Experimental results

- Pb6Sb14S27 (zinkenite): unit cell (measured) a = 44.06 Å, c = 8.6 Å
- CrH (Fm-3m, B1): unit cell (measured) a = 3.861 Å
- NbPS (powder): unit cell (measured) a = 3.438 Å, b = 11.88 Å, c = 4.725 Å
- NiAl3 (NiAl3 type): unit cell (measured) a = 6.612 Å, b = 7.366 Å, c = 4.812 Å
- Ba2(AlO2)4(SiO2)6(H2O)8 (edingtonite): unit cell (measured) a = 9.54 Å, b = 9.65 Å, c = 6.5 Å
- FeS2 (marcasite): unit cell (measured) a = 3.38 Å, b = 4.44 Å, c = 5.39 Å
- ZnLa6Ge2S14: unit cell (measured) a = 10.345 Å
- NaNdSi6O13(OH)2(H2O): unit cell (measured) a = 30.87 Å, b = 7.387 Å, c = 7.12 Å
- LuH2 (fcc): unit cell (measured) a = 5.033 Å
- K2PtCl4 (H1_5 type): unit cell (measured) a = 7 Å, c = 4.14 Å
- AlB2 (hexagonal): unit cell (measured) a = 3.005 Å
- (Cr(HP2O7)(NH3)3)2(H2O)4 (fac isomer): unit cell (measured) a = 8.695 Å, b = 10.327 Å, c = 11.913 Å